{"formula": "CeCoGe3 (I4mm, BaNiSn3 type, highest of three successive transitions)", "source": "measured", "Néel temperature [K]": 21}
{"formula": "NdBa2Cu3O6.35 (Cu2 sublattice ordering)", "source": "measured", "Néel temperature [K]": 230}
{"formula": "TlFe2Se2", "source": "measured", "Néel temperature [K]": 450}
{"formula": "Li2IrO3", "source": "measured", "Néel temperature [K]": 15}
{"formula": "MnCl2(H2O)4 (approximate)", "source": "measured", "Néel temperature [K]": 1.7}
{"formula": "FeGe (powder, monoclinic, part of the Fe atoms order; further incommensurate modulation below 120 K)", "source": "measured", "Néel temperature [K]": 340}
{"formula": "NaNiF3", "source": "measured", "Néel temperature [K]": 146}
{"formula": "V6O13", "source": "measured", "Néel temperature [K]": 50}